Values from experiment

[measured] Cd (hexagonal): Vickers hardness = 22 kgf/mm²
[measured] TiC (film, CVD coating about 10 um thick on hardened tool steel, nominal value): Vickers hardness = 3800 kgf/mm²
[measured] Ni46Cu5W31.6B17.4 (amorphous, metallic glass, 100 um thick as-cast): Vickers hardness = 1213 kgf/mm²
[measured] B12C: Vickers hardness = 4100 kgf/mm²
[measured] ZrN (Fm-3m, fcc (B1-NaCl), approximate value): Vickers hardness = 2400 kgf/mm²
[measured] WC (1073 K): Vickers hardness = 1500 kgf/mm²
[measured] TiN (fcc metal lattice, microhardness): Vickers hardness = 2450 kgf/mm²
[measured] W0.95Re0.05 (polycrystal, as cast, 5 wt% Re alloy): Vickers hardness = 390 kgf/mm²
[measured] Mo0.185Ta0.815 (411 K): Vickers hardness = 280 kgf/mm²
[measured] As2Se3 (amorphous): Vickers hardness = 156 kgf/mm²
[measured] ZnO (zincite, natural mineral, mean, parallel to cleavage): Vickers hardness = 304 kgf/mm²
[measured] ZrN: Vickers hardness = 1600 kgf/mm²
[measured] SiC (β, 298 K): Vickers hardness = 2860 kgf/mm²
[measured] Al0.4806Ti0.276Cr0.2436N (film, fcc solid solution, arc ion plated film, droplet-free area): Vickers hardness = 2850 kgf/mm²
[measured] Cd: Vickers hardness = 18 kgf/mm²
[measured] Al (polycrystal, pressureless-sintered powder layer): Vickers hardness = 29.6 kgf/mm²
[measured] NiSb (breithauptite): Vickers hardness = 563 kgf/mm²
[measured] Pt0.826Rh0.174 (298 K): Vickers hardness = 90 kgf/mm²
[measured] VN (face-centred cubic, approximate, microhardness): Vickers hardness = 1520 kgf/mm²
[measured] Pd (fcc): Vickers hardness = 39 kgf/mm²
[measured] RhSb: Vickers hardness = 350 kgf/mm²
[measured] Ge ((110) face, 200 g load, 298 K): Vickers hardness = 860 kgf/mm²
[measured] Mg0.909Al0.091 (Mg solid solution, 10 mass % Al, solution treated and quenched, 293 K): Vickers hardness = 55 kgf/mm²
[measured] MoC (hexagonal): Vickers hardness = 1800 kgf/mm²
[measured] Fe80P16C3B1 (amorphous): Vickers hardness = 835 kgf/mm²
[measured] Al2SiO4F2 ((110) face, topaz, at 10 um indent diagonal): Vickers hardness = 1130 kgf/mm²
[measured] ZrO2 (ceramic, tetragonal, yttria-stabilised (Y-TZP)): Vickers hardness = 1200 kgf/mm²
[measured] Fe2B (film, boride layer grown on 1040 steel at 1320 K, 100 g load): Vickers hardness = 1179.5 kgf/mm²
[measured] SiC (ceramic, indicative value): Vickers hardness = 2300 kgf/mm²
[measured] MoS2 (microhardness): Vickers hardness = 26 kgf/mm²
[measured] B (R-3m, β-rhombohedral, 100 g load, approximate, 1173 K): Vickers hardness = 400 kgf/mm²
[measured] Pd (99.99%, vacuum annealed 3 h at 1300 C, 473 K): Vickers hardness = 47 kgf/mm²